Experimental results

## Pb (cubic, adiabatic, 298 K)
Measured results
elastic constant C44: 15 GPa

## Mo (73 K)
Measured results
elastic constant C44: 110.9 GPa

## FeS2 (pyrite, 298 K)
Measured results
elastic constant C44: 105.4 GPa

## Ti0.9064Cr0.0936 (bcc, brine quenched)
Measured results
elastic constant C44: 42.7 GPa